composition	melting point (lab-measured) [K]
Cs2SO4	1290
MgO (periclase)	3120
Ba3Si4 (incongruent, peritectic temperature)	1310
TaCl5	490
LiClO3	401
Zn	698
InSb	798
NaF	1270
CoCl2 (in HCl atmosphere)	997
Na2SO4 (phase I (hexagonal))	1160
CuFeS2 (I-42d, chalcopyrite, contradictory reports, 1120 or 1150 K)	1120
TaCl5	490
H2 (P63/mmc, hcp)	14
HfBr4 (under own vapour pressure above 1 atm)	693
SrO (Fm-3m, NaCl type)	2800
Cd(PO3)2	1140